Values from experiment

- K3Ta2NbO9 (highest of three listed transitions): ferroelectric Curie temperature (experimental) 241 K
- Li0.1Na0.9NbO3 (ceramic, on heating): ferroelectric Curie temperature (experimental) 627 K
- RbH2AsO4: ferroelectric Curie temperature (experimental) 110 K
- Pb0.9Ge0.1Te: ferroelectric Curie temperature (experimental) 200 K